According to lab measurements, SO3 (α) has a melting point of 62 °C. According to lab measurements, BeNb4O11 has a melting point of 1445 °C. In the laboratory, CsAuCl4 (monoclinic crystals) shows a melting point of 410 °C. According to lab measurements, Na2HPO4(H2O)12 has a melting point of 35.1 °C. In the laboratory, Al2TiO5 (β) shows a melting point of 1890 °C. In the laboratory, B10.4C (incongruent, to liquid + C-rich phase) shows a melting point of 2250 °C. In the laboratory, UN (face-centered cubic) shows a melting point of 2800 °C. In the laboratory, BiI3 shows a melting point of 408 °C. In the laboratory, Na shows a melting point of 97 °C. In the laboratory, CuO (tenorite) shows a melting point of 1326 °C. In the laboratory, NH4Sn2Cl5 shows a melting point of 188 °C. According to lab measurements, SrHgGeSe4 (orthorhombic, incongruent) has a melting point of 745 °C. In the laboratory, Zn4(BO2)6S (sodalite, incongruent) shows a melting point of 1070 °C. In the laboratory, Ga2PbGeSe6 (orthorhombic, congruent) shows a melting point of 720 °C. In the laboratory, Zn(ClO4)2(H2O)6 shows a melting point of 105 °C. In the laboratory, Sb (rounded to nearest 10 C) shows a melting point of 630 °C.